Reported measurements

compound	unit cell (measured)
K2AlC60 (fcc, nominal composition, KCl by-product present)	a = 14.249 Å
Np3Te4 (I-43d, Th3P4 type)	a = 9.4 Å
NiMg2 (hP18)	a = 5.19 Å, c = 13.22 Å
Yb8LiGe13 (Yb8LiGe13 type, monoclinic, unique axis c, gamma 106.24 deg)	a = 11.317 Å, b = 15.577 Å, c = 10.817 Å
Pr1.91Ce0.09CuO4 (I4/mmm, T')	a = 3.95 Å
LaGe (FeB type)	a = 8.45 Å, b = 4.13 Å, c = 6.1 Å
NbN (Fm-3m, NaCl type, 298 K)	a = 4.394 Å
CuAu (P4/mmm, CuAu I, L1_0, 298 K)	a = 3.96 Å, c = 3.67 Å
ZrB (face-centered cubic)	a = 4.65 Å
BaCo0.6Zn0.6Ti1.2Fe9.6O19 (P63/mmc, polycrystal, M-type hexaferrite (magnetoplumbite))	a = 5.88 Å, c = 23.287 Å
PdF3 (D0_12)	c = 14.24 Å
HfC (Fm-3m, NaCl type)	a = 4.641 Å
Pu3Co (orthorhombic)	a = 3.47 Å, b = 10.939 Å, c = 9.196 Å
MgSnO3 (rhombohedral)	a = 5.234 Å
N2 (β, hexagonal, 39 K)	a = 4.04 Å, c = 6.6 Å
Er4Os7Ge6 (Im-3m, U4Re7Si6 type)	a = 8.314 Å
Pb5SeO7 (orthorhombic, alternative smaller cell)	a = 3.921 Å, b = 3.731 Å, c = 5.721 Å
TiFe2 (film, phase in multiphase electroexplosion-alloyed layer on steel)	a = 4.863 Å, c = 7.912 Å
Cd2InSe3Cl (P63mc, wurtzite type)	a = 4.218 Å, c = 6.893 Å
PbI2 (hexagonal)	a = 4.549 Å
DyNi2Ge2 (I4/mmm, CeAl2Ga2 type)	a = 4.035 Å, c = 9.758 Å
ScAlMgO4 (hexagonal)	a = 3.235 Å, c = 25.195 Å
Fe3(PO4)2(H2O)3 (phosphoferrite)	a = 8.66 Å, b = 10.06 Å, c = 9.41 Å
Ga2O3 (R-3c, α, corundum)	a = 4.983 Å, c = 13.423 Å
H2O (P63/mmc, ice Ih, 250 K)	a = 4.518 Å, c = 7.355 Å
Au (Fm-3m, fcc)	a = 4.08 Å
PbZr0.5Ti0.5O3 (film, tetragonal perovskite)	a = 4.066 Å, c = 4.081 Å
Tl2Ba2CuO6.080 (Tl-2201, tetragonal, non-superconducting sample)	a = 3.863 Å, c = 23.137 Å
Ba2InSbO6 (tetragonal)	a = 4.174 Å, c = 4.134 Å
AlPO4(H2O)2 (metavariscite, monoclinic, axis setting with c shortest)	a = 8.45 Å, b = 9.52 Å, c = 5.17 Å
Rb2RhF6 (trigonal)	a = 5.91 Å, c = 4.81 Å
LaNiAl11O19 (P63/mmc, magnetoplumbite-type)	a = 5.57 Å, c = 22.01 Å